{"formula": "CdTe (298 K)", "source": "experimental", "band gap [eV]": 1.53}
{"formula": "GaAs (band-to-band emission peak, n-type Te-doped, photoluminescence, 77 K)", "source": "experimental", "band gap [eV]": 1.5}
{"formula": "P (black phosphorus, described as 2D)", "source": "experimental", "band gap [eV]": 0.3}
{"formula": "Si (bulk)", "source": "experimental", "band gap [eV]": 1.15}
{"formula": "InSb (80 K)", "source": "experimental", "band gap [eV]": 0.23}
{"formula": "GaN (film, cubic, on MgO (001), modulated photoreflectance and photoluminescence, 300 K)", "source": "experimental", "band gap [eV]": 3.23}
{"formula": "MoTe2 (layer-type)", "source": "experimental", "band gap [eV]": 1.0}
{"formula": "CdTe (F-43m, sphalerite, direct, optical absorption and photo-emf, 300 K)", "source": "experimental", "band gap [eV]": 1.51}
{"formula": "GaN (P63mc, wurtzite)", "source": "experimental", "band gap [eV]": 3.47}
{"formula": "GeSnS3 (monoclinic)", "source": "experimental", "band gap [eV]": 2.23}
{"formula": "SiC (cubic)", "source": "experimental", "band gap [eV]": 2.42}
{"formula": "CdS (P63mc, wurtzite, direct)", "source": "experimental", "band gap [eV]": 2.41}
{"formula": "Hg2Nb2O7 (n-type electrode)", "source": "experimental", "band gap [eV]": 1.8}
{"formula": "ZnS (cubic, direct, 300 K)", "source": "experimental", "band gap [eV]": 3.68}
{"formula": "LiYF4 (I41/a, scheelite)", "source": "experimental", "band gap [eV]": 10.0}
{"formula": "GaSe", "source": "experimental", "band gap [eV]": 2.01}
{"formula": "C60 (polymerized, polymerized fullerene, 300 to 500 K)", "source": "experimental", "band gap [eV]": 2.1}
{"formula": "Pb5Sb4S11 (boulangerite, mineral sample)", "source": "experimental", "band gap [eV]": 1.47}
{"formula": "PbAgSb3S6 (andorite)", "source": "experimental", "band gap [eV]": 1.5}
{"formula": "CdTe (direct, exciton position extrapolated to 300 K plus binding energy, piezoreflectance, 300 K)", "source": "experimental", "band gap [eV]": 1.53}
{"formula": "ZnF2", "source": "experimental", "band gap [eV]": 7.0}
{"formula": "GaSb (F-43m, sphalerite)", "source": "experimental", "band gap [eV]": 0.72}
{"formula": "Si (cubic, 298 K)", "source": "experimental", "band gap [eV]": 1.12}
{"formula": "Ga2O3 (C2/m, β, approximate value)", "source": "experimental", "band gap [eV]": 4.8}